## Mo2C (hexagonal, theoretical (from lattice))
Experimental results
density: 9.2 g/cm³

## TlPbAsS3 (richardsollyite, calculated from X-ray cell)
Experimental results
density: 6.365 g/cm³